Reported measurements

composition	cohesive energy (experimental) [eV per atom]
In	2.519
Si3N4 (hexagonal, atomization energy from thermochemical data at 298 K, 298 K)	5.93
Co (P63/mmc, hcp)	4.39
CsI	2.68